Experimental results

AlPO4 (berlinite) by measurement -> piezoelectric coefficient d11 2.87 pC/N
SiO2 (quartz, ultrasonic frequency, 298 K) by measurement -> piezoelectric coefficient d11 2.31 pC/N
SiO2 (quartz) by measurement -> piezoelectric coefficient d11 -2.31 pC/N
SiO2 (quartz, sign positive for left-handed, negative for right-handed) by measurement -> piezoelectric coefficient d11 2.31 pC/N
GaPO4 (low-temperature form, point group 32, IEC 758 sign convention, 298 K) by measurement -> piezoelectric coefficient d11 -4.5 pC/N
SiO2 (quartz, magnitude; sign printed as ±) by measurement -> piezoelectric coefficient d11 2.31 pC/N
LiH3(SeO3)2 (298 K) by measurement -> piezoelectric coefficient d11 23.2 pC/N
PbO (film, effective, converse effect, exfoliated) by measurement -> piezoelectric coefficient d11 3.9 pC/N